{"formula": "NbC (film, fcc)", "source": "measured", "melting point [°C]": 3480}
{"formula": "TiC (average value)", "source": "measured", "melting point [°C]": 3140}
{"formula": "FeCl3 (molysite)", "source": "measured", "melting point [°C]": 304}
{"formula": "Dy (β)", "source": "measured", "melting point [°C]": 1410}